Measured properties

RhMnSb (F-43m, C1_b half-Heusler) by measurement -> Curie temperature 320 K
ErRh4B4 (polycrystal, first-order transition from superconducting to normal ferromagnetic state, hysteretic) by measurement -> Curie temperature 0.93 K
La0.667Sr0.333MnO3 by measurement -> Curie temperature 370 K
CoFe2O4 (spinel, ferrimagnetic ordering temperature) by measurement -> Curie temperature 793 K
Fe77W8B15 (amorphous) by measurement -> Curie temperature 339 K
La0.8Ca0.2MnO3 (16O sample, oxygen-excess O3+y (cation vacancies)) by measurement -> Curie temperature 206 K
Fe13.6Mn3.4Gd2 (R-3m, Th2Zn17 type) by measurement -> Curie temperature 352 K
UMn2Si2 (I4/mmm, ThCr2Si2 type, ordering of Mn moments) by measurement -> Curie temperature 377 K
EuS (Fm-3m, rock salt) by measurement -> Curie temperature 16.57 K
YFe8V4 (I4/mmm, ThMn12 type) by measurement -> Curie temperature 350 K
TbN (Fm-3m, NaCl type) by measurement -> Curie temperature 40 K
Ba5.4(Mg1.3Zn0.7)Ti2.9Fe11.7O31 (18H hexagonal ferrite) by measurement -> Curie temperature 357 K
Er (approximate, conical ferromagnetic to antiferromagnetic transition) by measurement -> Curie temperature 20 K
La0.4Sr0.6MnO3 (ceramic, approximate; antiferromagnetic ground state at lower temperature) by measurement -> Curie temperature 267 K
GdRh2 (powder) by measurement -> Curie temperature 75 K
La0.7Sr0.3MnO3 by measurement -> Curie temperature 350 K
MnFe2O4 (polycrystal, spinel, slowly cooled and annealed) by measurement -> Curie temperature 555 K
Y2Fe15.3Co1.7 by measurement -> Curie temperature 500 K
Ce2Pd2Sn (polycrystal, first-order transition from antiferromagnetic Shastry-Sutherland phase) by measurement -> Curie temperature 2.1 K
GdCuSi (P6/mmm, AlB2 type) by measurement -> Curie temperature 49 K
GdAl2 by measurement -> Curie temperature 168 K
RuSr2GdCu2O8 (ceramic, weak ferromagnetic ordering of Ru sublattice, from moment squared extrapolated to zero) by measurement -> Curie temperature 133 K
CrO2 by measurement -> Curie temperature 401 K
NdFe12B6 (metastable phase, impure sample) by measurement -> Curie temperature 230 K